[measured] CuDy3SiS7 (hexagonal): unit cell = a = 9.869 Å
[measured] Ag2In2GeS6 (monoclinic): unit cell = c = 12.198 Å
[measured] La2SnS5 (orthorhombic, La2SnS5 type): unit cell = b = 7.915 Å
[measured] Sb2S3: unit cell = a = 11.311 Å, b = 3.836 Å, c = 11.229 Å
[measured] TlS (R-3m, polycrystal, TlS II (α-NaFeO2 type), metastable phase quenched from high pressure, 298 K): unit cell = a = 3.945 Å, c = 21.788 Å
[measured] CaBPO5 (trigonal): unit cell = c = 6.616 Å
[measured] FeSe (P4/nmm, B10): unit cell = a = 3.78 Å, c = 5.53 Å
[measured] CuVO3 (α, hexagonal cell): unit cell = a = 12.859 Å, c = 7.186 Å